Measured properties

Na2H2P2O6(H2O)6 (at 671 nm, greatest principal value) by measurement -> refractive index 1.5006
CaAl2Si3O10(H2O)3 (at 589 nm, scolecite, single value) by measurement -> refractive index 1.52
CaCO3 (Pnma, at 589 nm, aragonite, mean of principal indices) by measurement -> refractive index 1.63
KCa4B22O32(OH)10Cl(H2O)4 (P1, at 589 nm, volkovskite, middle principal value) by measurement -> refractive index 1.539
K2Mg(SO4)2(H2O)4 (at 589 nm, leonite, middle principal value) by measurement -> refractive index 1.487
LiB3O5 (Pna21, at 253.7 nm, least principal value) by measurement -> refractive index 1.6335
(CaO)4(Al2O3)(H2O)11 (at 589 nm, in the basal plane) by measurement -> refractive index 1.539
Na16Ca16(AlO2)48(SiO2)72(H2O)64 (at 589 nm, mesolite, greatest principal value) by measurement -> refractive index 1.507
SiO2 (at 800 nm, quartz, in the basal plane) by measurement -> refractive index 1.5383
TiO2 (film, antireflection coating material) by measurement -> refractive index 2.62
TiO2 (P42/mnm, at 589 nm, rutile) by measurement -> refractive index 2.7
Mg7F2Si3O12 (at 589 nm, middle principal value) by measurement -> refractive index 1.606
BiB3O6 (C2, at 1064 nm, least principal value, 298 K) by measurement -> refractive index 1.757
Rh (film, at 650 nm) by measurement -> refractive index 2.18
As2S3 (at 589 nm, orpiment, monoclinic, greatest principal value) by measurement -> refractive index 3.02
Zn2Pb(AsO4)2(H2O)2 (at 589 nm, greatest principal value) by measurement -> refractive index 1.98